{"formula": "Fe3(PO4)2(H2O)8 (vivianite)", "source": "measured", "unit cell": "a = 9.99 Å, b = 13.43 Å, c = 4.7 Å"}
{"formula": "PtSb2 (Pa-3, cubic)", "source": "measured", "unit cell": "a = 6.43 Å"}
{"formula": "Cd3Mg (P63/mmc, Ni3Sn type)", "source": "measured", "unit cell": "a = 6.26 Å, c = 5.07 Å"}
{"formula": "CaV2O6(H2O)4 (rossite)", "source": "measured", "unit cell": "a = 8.53 Å, b = 8.56 Å, c = 7.02 Å"}
{"formula": "NiSeO4 (powder, NiSO4 type, 537 K)", "source": "measured", "unit cell": "a = 5.412 Å, b = 8.105 Å, c = 6.404 Å"}
{"formula": "Bi2Sr1.6La0.4CuO6 (orthorhombic, unspecified oxygen excess)", "source": "measured", "unit cell": "a = 5.37 Å, b = 5.4 Å, c = 24.5 Å"}
{"formula": "Fe (α)", "source": "measured", "unit cell": "a = 2.866 Å"}
{"formula": "Mn2VAl (Fm-3m, polycrystal, L2_1 Heusler, as-cast, partial atomic disorder, 298 K)", "source": "measured", "unit cell": "a = 5.909 Å"}
{"formula": "FeOCl", "source": "measured", "unit cell": "a = 3.79 Å"}
{"formula": "FeF3 (P6/mmm, hexagonal tungsten bronze, 298 K)", "source": "measured", "unit cell": "a = 7.413 Å, c = 3.795 Å"}
{"formula": "Ni3(AsO4)2 (xanthiosite)", "source": "measured", "unit cell": "a = 10.174 Å, b = 9.548 Å, c = 5.766 Å"}
{"formula": "NaSi7O13(OH)3(H2O)3 (magadiite, tetragonal cell, symmetry uncertain)", "source": "measured", "unit cell": "a = 12.62 Å, c = 15.573 Å"}
{"formula": "SrTiO3 (cubic substrate)", "source": "measured", "unit cell": "a = 3.9 Å"}
{"formula": "Cu2Se (Fm-3m, fluorite)", "source": "measured", "unit cell": "a = 5.76 Å"}
{"formula": "NaAlSi3O8 (high albite)", "source": "measured", "unit cell": "a = 8.16 Å, c = 7.11 Å"}
{"formula": "HgBa2CuO4 (P4/mmm, Hg-1201, approximate value)", "source": "measured", "unit cell": "a = 3.9 Å, c = 9.5 Å"}
{"formula": "BeCo (Pm-3m, B2)", "source": "measured", "unit cell": "a = 2.62 Å"}
{"formula": "FeAsS (arsenopyrite, natural crystal, slightly As-rich)", "source": "measured", "unit cell": "b = 5.677 Å"}
{"formula": "Mo5Si3 (P63/mcm, Mn5Si3 type, stabilised with traces of carbon)", "source": "measured", "unit cell": "a = 7.27 Å, c = 4.992 Å"}
{"formula": "CaO2 (tetragonal)", "source": "measured", "unit cell": "a = 5.02 Å, c = 5.932 Å"}
{"formula": "AgNbO3 (Pm-3m, cubic Pm-3m, 903 K)", "source": "measured", "unit cell": "a = 3.96 Å"}
{"formula": "Nb4Fe4Si7 (I4/mmm, Co4Zr4Ge7 type)", "source": "measured", "unit cell": "a = 12.652 Å, c = 4.981 Å"}
{"formula": "LiFePO4 (olivine)", "source": "measured", "unit cell": "a = 4.692 Å, b = 10.332 Å, c = 6.011 Å"}
{"formula": "Mg1.8Fe0.4Ti0.8O4 (Fd-3m, polycrystal, spinel, slowly cooled)", "source": "measured", "unit cell": "a = 8.436 Å"}
{"formula": "Na2Co(SCN)4(H2O)8 (P42/n, julienite)", "source": "measured", "unit cell": "a = 19 Å, c = 5.47 Å"}
{"formula": "LaOs2 (P63/mmc, MgZn2 type (C14))", "source": "measured", "unit cell": "a = 5.419 Å, c = 9.083 Å"}
{"formula": "ErCoGe (TiNiSi type)", "source": "measured", "unit cell": "a = 6.815 Å, b = 4.181 Å, c = 7.245 Å"}
{"formula": "ZnMoTeO6 (orthorhombic)", "source": "measured", "unit cell": "a = 5.263 Å"}
{"formula": "Ba(Fe0.5Nb0.5)O3 (perovskite)", "source": "measured", "unit cell": "a = 4.06 Å"}
{"formula": "ScCu2Al2 (orthorhombic)", "source": "measured", "unit cell": "a = 8.46 Å, b = 8.86 Å, c = 4.65 Å"}
{"formula": "PbSnS3 (orthorhombic)", "source": "measured", "unit cell": "b = 14.052 Å"}
{"formula": "GdCa4O(BO3)3", "source": "measured", "unit cell": "a = 8.106 Å"}